Measured properties

Measurements on ZnO yield a bulk modulus of 143.6 GPa.
Measurements on KCl (from single-crystal elastic constants, 623 K) yield a bulk modulus of 14.7 GPa.
By experiment, one obtains for Ge (Fd-3m, diamond structure) a bulk modulus of 77 GPa.
Measurements on Tb (adiabatic, 293 K) yield a bulk modulus of 39 GPa.
Measurements on MgO (adiabatic, 100 K) yield a bulk modulus of 165.7 GPa.
Measurements on Li (bcc) yield a bulk modulus of 12 GPa.
Measurements on GdB6 (298 K) yield a bulk modulus of 190 GPa.
Measurements on TiBe12 yield a bulk modulus of 123 GPa.
By experiment, one obtains for MgSiO3 (powder, orthorhombic perovskite) a bulk modulus of 260 GPa.
Measurements on Ga (isothermal) yield a bulk modulus of 56.9 GPa.
By experiment, one obtains for Ne (Fm-3m, fcc, adiabatic, 0 K) a bulk modulus of 1.12 GPa.
By experiment, one obtains for MgSiO3 (enstatite (orthorhombic pyroxene), adiabatic, 298 K) a bulk modulus of 107.8 GPa.
By experiment, one obtains for Mg2SiO4 (Pnma, forsterite, adiabatic) a bulk modulus of 128.2 GPa.
By experiment, one obtains for CuInSe2 (I-42d, chalcopyrite) a bulk modulus of 53.6 GPa.
Measurements on Pt (Fm-3m, isothermal, zero pressure) yield a bulk modulus of 277 GPa.
By experiment, one obtains for KCl (from single-crystal elastic constants, 448 K) a bulk modulus of 15.9 GPa.